Values from experiment

According to lab measurements, CeAl3(PO4)2(OH)6 (R-3m, at 589 nm, florencite, in the basal plane) has a refractive index of 1.695.
In the laboratory, Al2O3 (sapphire) shows a refractive index of 1.76.
In the laboratory, AlPO4(H2O)2 (at 589 nm, greatest principal value) shows a refractive index of 1.57.
In the laboratory, NiSO4(H2O)7 (P212121, at 589 nm, orthorhombic) shows a refractive index of 1.4893.
In the laboratory, Pb3Ge(SO4)2(OH)6(H2O)3 (P-62c, at 589 nm, fleischerite, in the basal plane) shows a refractive index of 1.747.
According to lab measurements, SiO2 (at 589 nm, quartz, rose quartz, along c) has a refractive index of 1.553.
In the laboratory, SiO2 (at 434.047 nm, quartz, absolute index (relative to vacuum), in the basal plane, 228 K) shows a refractive index of 1.5539.
In the laboratory, CaMgSi2O6 (at 589 nm, diopside, single value for birefringent crystal) shows a refractive index of 1.68.
In the laboratory, KIO3 (at 589 nm, monoclinic, middle principal value) shows a refractive index of 1.828.
In the laboratory, CaWO4 (at 589 nm, scheelite, least principal value) shows a refractive index of 1.92.
In the laboratory, Fe3(PO4)2(H2O)8 (at 589 nm, vivianite, fresh, unoxidised, middle principal value) shows a refractive index of 1.598.
In the laboratory, K (film, at 600 nm, 298 K) shows a refractive index of 0.05.